Experimental results

HgBa2CuO4 (oxygen content 4+delta) by measurement -> superconducting temperature 94 K
Nb3Ge (Pm-3n, A15, midpoint, neutron irradiated to 0.75e19 n/cm2, disordered) by measurement -> superconducting temperature 13 K
GdBa2Cu3O6.96 by measurement -> superconducting temperature 91 K
Nb3Ge (Pm-3n, A-15) by measurement -> superconducting temperature 23.3 K
NbN (Fm-3m, film, B1, specimen 55, transition 17.25-15.75 K) by measurement -> superconducting temperature 16.6 K
YBa2Cu3O6.7 (oxygen content approximate) by measurement -> superconducting temperature 55 K
Bi4Sr3Ca2.5Tm0.5Cu4O16 (ceramic, Bi 2212, nominal composition) by measurement -> superconducting temperature 83 K
Pb0.92Mo6S7.5 (upper end of transition, lower end 13.09 K; sample I) by measurement -> superconducting temperature 13.98 K
HgBa2Ca2Cu3O8 (approximate maximum value) by measurement -> superconducting temperature 133 K
Mo6Se8 (Chevrel) by measurement -> superconducting temperature 6.3 K
Be22Tc (complex cubic) by measurement -> superconducting temperature 5.25 K
LaPt1.8Ge2.2 (P4/nmm) by measurement -> superconducting temperature 1.95 K
FeSe0.5Te0.5 (film, pristine film B on CeO2-buffered SrTiO3, magnetic onset at 2 Oe) by measurement -> superconducting temperature 16.6 K
HgBa2Ca2Cu3O8 (Hg-1223, near-optimal doping, oxygen content 8+delta) by measurement -> superconducting temperature 135 K
Sc0.8Y0.2Ni2B2C by measurement -> superconducting temperature 14.8 K
Nb3As (P42/n, Ti3P type) by measurement -> superconducting temperature 0.31 K
CaRh1.2Sn4.5 (cP40 (Pr3Rh2Sn13)) by measurement -> superconducting temperature 8.7 K
BSr2Ca2Cu3O9 (B-1223, highest reported, nominal oxygen content) by measurement -> superconducting temperature 75 K
LaPt2B2C (I4/mmm, LuNi2B2C type) by measurement -> superconducting temperature 10 K
Hg (rhombohedral, zero magnetic field) by measurement -> superconducting temperature 4.167 K
Bi2Sr2Ca0.5Y0.5Cu2O8.33 by measurement -> superconducting temperature 40 K
Eu1.88Ce0.12CuO4 (onset, approximate) by measurement -> superconducting temperature 13 K
UBe13 (ambient pressure) by measurement -> superconducting temperature 0.9 K
Cu0.12Bi2Se3 (zero field, resistance does not reach zero) by measurement -> superconducting temperature 3.8 K